formula & method & electron mobility [cm²/(V s)] \\
\hline
CdTe (film, undoped n-type, highest value, reached at low temperature, Hall) & experiment & 6600 \\
CdGe0.13Sn0.87P2 (8e+16 carriers per cm³, 300 K) & experiment & 1600 \\